Values from experiment

CaAl2Si2O8 (powder, anorthite, in CO2 or O2 at 0.1 MPa, for O, 1553 to 1753 K) by measurement -> activation energy of diffusion 344 kJ/mol
NaCl (intrinsic, self-diffusion, for Na) by measurement -> activation energy of diffusion 174 kJ/mol
Ti0.95Fe0.05 (β, chemical interdiffusion, for Fe, 1173 to 1573 K) by measurement -> activation energy of diffusion 188.4 kJ/mol
Cr0.15Fe0.85 (interdiffusion, for Cr-Fe, 984 to 1124 K) by measurement -> activation energy of diffusion 280.4 kJ/mol
Al (fcc, for Cu) by measurement -> activation energy of diffusion 136.27 kJ/mol
Cu (for Rh, 1023 to 1348 K) by measurement -> activation energy of diffusion 243 kJ/mol
NaCl (for Ag, 850 to 1000 K) by measurement -> activation energy of diffusion 192 kJ/mol
Al (for Zr) by measurement -> activation energy of diffusion 240 kJ/mol